Tb2O3 | measured | band gap 3.8 eV
ZnS (F-43m, zincblende, low temperature, from optical absorption edge) | measured | band gap 3.84 eV
TaS3 (orthorhombic, Peierls (CDW) gap 2Δ, below the Peierls transition, resistivity) | measured | band gap 0.14 eV
AlAs (indirect, minimum close to X, approximate) | measured | band gap 2.24 eV
Ce2S3 (γ, approximate, Ce 4f to 5d transition, red pigment) | measured | band gap 1.9 eV
GaAs | measured | band gap 1.46 eV
HgGa2S4 (data interpreted as indirect gap, unpolarized, optical measurements, 300 K) | measured | band gap 2.79 eV
RuS2 (Pa-3, pyrite, indirect, approximate, optical absorption) | measured | band gap 1.3 eV
GaN (P63mc, film, wurtzite, extrapolated from fit of loss function at 7-13 eV, uncertainty 0.3 eV, EELS) | measured | band gap 3.4 eV
(HfO2)0.215(Al2O3)0.785 (film, XPS) | measured | band gap 6.71 eV
InOOH | measured | band gap 3.7 eV
GaSb (cubic (Td), direct) | measured | band gap 0.8 eV